Experimental results

Researchers measured Ca (2p3/2, for Ca) and found that its core-level binding energy is 346 eV. Researchers measured Cr2O3 (Cr 2p1/2, for Cr) and found that its core-level binding energy is 586.7 eV. When Ni81Fe19 (film, Ni 2p3/2, at interface with AlN, for Ni) is measured, the core-level binding energy is 853 eV. When RbBr (3d3/2, for Rb) is measured, the core-level binding energy is 111.5 eV. When Ni70Au30 (2p3/2, for Ni) is measured, the core-level binding energy is 852.1 eV. When Si ((111) face, 2p3/2, relative to vacuum level, for Si) is measured, the core-level binding energy is 103.99 eV. Researchers measured LiCl (2p3/2, for Cl) and found that its core-level binding energy is 199.6 eV. Researchers measured BiOCl0.5Br0.5 (powder, 3d, lower-energy peak of doublet, nanosheets, for Br) and found that its core-level binding energy is 68.7 eV.